Reported measurements

Ti (α, for N) was studied experimentally, and its activation energy of diffusion equals 1.9622 eV.
Cr (Im-3m, bcc, for Cr, 1073 to 2090 K) was studied experimentally, and its activation energy of diffusion equals 4.58 eV.
CeO2 (bulk cation interdiffusion in Sm2O3/CeO2 couple, for Sm, 1260 to 1448 K) was studied experimentally, and its activation energy of diffusion equals 2.69 eV.
Fe (Im-3m, bcc, for C) was studied experimentally, and its activation energy of diffusion equals 0.907 eV.